Li2B4O7 by measurement -> piezoelectric coefficient e15 0.472 C/m²